Experimental results

In the laboratory, Ca3Al2Si3O12 (grossular, 298 K) shows a standard entropy of 255.2 J/(mol K).

In the laboratory, Mn (α-Mn, 298 K) shows a standard entropy of 32.22 J/(mol K).

According to lab measurements, CdSO4 (298 K) has a standard entropy of 123.1 J/(mol K).

According to lab measurements, HfCl4 (298 K) has a standard entropy of 191 J/(mol K).